Cs0.1WO2.9F0.1 (hexagonal, approximate) | experimental | superconducting temperature 4.9 K
La (P63/mmc, α) | experimental | superconducting temperature 5 K
YRh4B4 | experimental | superconducting temperature 11 K
Bi2Pd (C2/m, α) | experimental | superconducting temperature 1.7 K
AlNb3 | experimental | superconducting temperature 18 K
Nb (polycrystal, commercial wire, resistivity ratio 22.1) | experimental | superconducting temperature 9.2 K
ThPt4Ge12 (polycrystal, filled skutterudite) | experimental | superconducting temperature 4.8 K
ErNi2B2C (I4/mmm) | experimental | superconducting temperature 11 K
NbS2 (P63/mmc, 2H) | experimental | superconducting temperature 6.1 K
Y2C3 (I-43d, Pu2C3 type, maximum reported value) | experimental | superconducting temperature 18 K
KC3 (intercalated under pressure) | experimental | superconducting temperature 3 K
Bi1.6Pb0.4Sr1.8Ba0.2Ca2Cu2.2Ni0.8O10.368 (ceramic, nominal composition, pellet pressed at 0.7 GPa before measurement) | experimental | superconducting temperature 117 K
Bi1.6Pb0.4Sr1.8Ba0.2Ca2Cu3O10 (ceramic, 2223, nominal composition, oxygen content not determined, traces of 2212 phase) | experimental | superconducting temperature 109 K
CoSi2 (film, buried layer in Si, ion-beam synthesised) | experimental | superconducting temperature 1.3 K
PrOs4Sb12 (filled skutterudite, upper of two reported transitions) | experimental | superconducting temperature 1.9 K
Mo6Se7Br (Chevrel phase) | experimental | superconducting temperature 7.1 K
NbS2 (2H) | experimental | superconducting temperature 6.3 K
Al (film, ultrathin film, 2.8 nm thick, maximum) | experimental | superconducting temperature 4.6 K
Tl (bulk, at one atmosphere) | experimental | superconducting temperature 2.4 K
LaFeAsO0.943F0.057 (polycrystal) | experimental | superconducting temperature 25 K
Cu1.8Mo6S8 (Chevrel phase) | experimental | superconducting temperature 11 K
LaSi2 | experimental | superconducting temperature 2.3 K
La1.4Sr0.6Ca0.6Y0.4Cu2O6 (I4/mmm, ceramic, 326 structure, tetragonal, zero resistance, nominal composition, O2-HIP annealed) | experimental | superconducting temperature 23 K
V3Si (zero-resistance value) | experimental | superconducting temperature 17 K
U0.967Th0.033Be13 (polycrystal) | experimental | superconducting temperature 0.6 K
Hg (solid, isotopically altered, mean atomic mass 203.4) | experimental | superconducting temperature 4.1 K
NaFeAs (P4/nmm, anti-PbFCl structure, Na-deficient) | experimental | superconducting temperature 15 K
Nb3Pt (Pm-3n, A15) | experimental | superconducting temperature 11 K
Pb0.90Bi0.10 | experimental | superconducting temperature 7.7 K
YBa2Cu2.95Ni0.05O7 (ceramic, nominal composition, oxygen content 7-delta) | experimental | superconducting temperature 83 K
Lu5Ir4Si10 (P4/mbm, Sc5Co4Si10 type) | experimental | superconducting temperature 3.7 K
NbO | experimental | superconducting temperature 1.2 K